Reported measurements

| compound | unit cell, experimental |
|---|---|
| Cr5B3 (tetragonal) | c = 10.12 Å |
| Cu2MnGeS4 (orthorhombic) | b = 6.52 Å |
| Hf48Rh52 (Pm-3m, CsCl type) | a = 3.25 Å |
| H2(UO2)3O4 | a = 6.8 Å, b = 7.42 Å, c = 5.56 Å |
| Ni10P3Sn5 (Ni10P3Sn5 type, triclinic) | c = 10.09 Å |
| Th7Rh3 (P63mc, D10_2) | a = 10.02 Å |
| LiFeSnO4 (P63mc, powder, hexagonal, Li1.6Zn1.6Sn2.8O8 type, low-temperature form) | a = 6.01 Å, c = 9.78 Å |
| NH4B3PO6(OH)3(H2O)0.5 (triclinic) | a = 4.37 Å, b = 9.37 Å, c = 10.83 Å |
| In2Bi (powder, hexagonal, disordered AlB2 (C32) type) | a = 5.5 Å |
| Ti2O3 (R-3c, corundum, 298 K) | a = 5.15 Å, c = 13.64 Å |
| LaMnO3 (orthorhombic perovskite) | a = 5.54 Å, b = 5.75 Å, c = 7.69 Å |
| La0.9Eu0.05Y0.05(BO2)3 (powder, α, monoclinic) | a = 7.94 Å, b = 8.15 Å, c = 6.47 Å |
| Ag11In4Sb57Te28 (R-3m, A7, after decompression from high pressure) | a = 4.35 Å, c = 10.97 Å |
| Ni5Si2P3 (orthorhombic) | a = 4.93 Å, b = 34.14 Å, c = 5.94 Å |
| Cu11.5Al9 (ζ) | a = 4.1 Å, b = 7.13 Å, c = 9.98 Å |
| Ba(VO)2(PO4)2(H2O)4 | a = 6.39 Å, b = 12.78 Å, c = 6.39 Å |
| BaMn9O16(OH)4 (romanechite) | b = 13.9 Å, c = 5.72 Å |
| LaCo0.4Fe0.6O3 (powder, orthorhombic perovskite) | a = 5.47 Å, b = 5.51 Å, c = 7.74 Å |
| Ga3Ni3Zn (Ia-3d, Ga4Ni3 type) | a = 11.43 Å |
| (Ag0.57Ni0.22)Ni(H2O)2BP2O8(H2O)0.67 (hexagonal) | a = 9.38 Å, c = 15.84 Å |
| BaSi2 (orthorhombic BaSi2 type) | b = 6.73 Å |
| AgHgSI (high-temperature modification, orthorhombic) | a = 7.72 Å |
| NH4In(BP2O8(OH)) (triclinic) | a = 5.3 Å, b = 8.49 Å, c = 8.39 Å |
| Tl2Ba2Ca2Cu3O10 (I4/mmm, powder) | a = 3.85 Å, c = 35.66 Å |
| C0.65(BN)0.35 (cubic, nanocrystalline, grain size 10-50 nm) | a = 3.59 Å |
| Cu4Al3 (ζ, monoclinic, 42-43 at.% Al) | a = 7.06 Å, b = 4.04 Å, c = 10 Å |
| Tb4Ir7Ge6 (Im-3m, U4Re7Si6 type) | a = 8.35 Å |
| Ti2Cu3 (P4/nmm, Ti2Cu3 type) | c = 13.95 Å |
| Rb6Si46 (Pm-3n, powder, clathrate I) | a = 10.27 Å |
| O2AsF6 (cubic) | a = 8.1 Å |
| PbO (massicot) | a = 5.89 Å, b = 5.49 Å, c = 4.78 Å |
| NdSrAlO4 (I4/mmm, K2NiF4 type) | a = 3.73 Å, c = 12.49 Å |